Experimental results

composition	formation enthalpy (experimental) [kcal/mol]
Mg3N2 (298 K)	-115
KF (Fm-3m, rock-salt)	-134
Al(OH)3 (298 K)	-305
CaO2 (tetragonal, 298 K)	-156
Mn5N2 (298 K)	-46
CuSO4 (anhydrous crystalline, 298 K)	-184
Na2Se(H2O)9 (298 K)	-709
PbI2 (298 K)	-42